Values from experiment

| compound | density [g/cm³], measured |
|---|---|
| S (293 K) | 2 |
| SiC (2H, 293 K) | 3.2 |
| Ni (commercial-purity nickel, 298 K) | 8.9 |
| RbAl(SO4)2(H2O)12 (cubic, 273 K) | 1.9 |
| Er (printed as specific gravity) | 9 |
| Na2B8O13 (monoclinic) | 2.3 |
| P (red-V, triclinic) | 2.3 |
| Fe2.3Mg4.7Si8O22(OH)2 (C2/m, cummingtonite) | 3.1 |
| Si3N4 (β) | 3.2 |
| KI (given as specific gravity) | 3.1 |
| Np (α) | 20 |
| FeSiO3 (P21/c, clinoferrosilite (monoclinic)) | 3.9 |
| Al2O3 (ceramic, 99% alumina, typical grade, 298 K) | 3.9 |
| Mg2CO3(OH)2(H2O)3 (artinite) | 2 |
| Fe (polycrystal, hot-rolled ingot iron) | 7.9 |
| LaZn11 (I41/amd, powder, BaCd11 type, X-ray density) | 7.3 |
| B4C (rhombohedral, printed as relative density) | 2.5 |
| Cu3(CO3)2(OH)2 (P21/c, azurite) | 3.8 |
| Mn5(AsO4)2(OH)4 (P212121, arsenoclasite, calculated from X-ray cell) | 4.2 |
| Fe2SiO4 (olivine) | 4.3 |
| Au0.788Cu0.212 | 18 |
| NiAl (Pm-3m, B2, stoichiometric, approximate) | 5.9 |
| MgCr2O4 (293 K) | 4.4 |
| SrSi2 (cubic) | 3.4 |
| NH4ClO4 (orthorhombic, 298 K) | 1.9 |
| ReP4 (Pbca, orthorhombic, 298 K) | 6.6 |
| Ta (fibre, given as relative density) | 17 |
| SiO2 (P3221, quartz, X-ray density) | 2.6 |
| InSb (given as specific gravity) | 5.8 |
| CuO (tenorite, artificial) | 6.5 |
| Pd9Te4 (P21/c, telluropalladinite, calculated from X-ray cell) | 11 |
| CaSO4 (orthorhombic, 298 K) | 3 |